Laboratory data

composition, source, thermal conductivity [W/(m K)]
"SiC (F-43m, β, CVD, 298 K)", measured, 67
"VC (ceramic, pressed and sintered, 293 K)", measured, 25
"Si3N4 (ceramic, hot pressed, 773 K)", measured, 17.5
La (double hexagonal close packed), measured, 13.4
W, measured, 174.3
"TlAgTe (polycrystal, total, hot-pressed pellet, 90% dense)", measured, 0.25
"Al2O3 (α, lightly Cr-doped (ruby), in the basal plane, 293 K)", measured, 33
"Fe3O4 (magnetite, typical value, 293 K)", measured, 5.27
U0.8Pu0.2O2 (772 K), measured, 3.5
"NaF (Fm-3m, 1000 K)", measured, 5
Te (298 K), measured, 3
Cu (oxygen-free copper C10200), measured, 391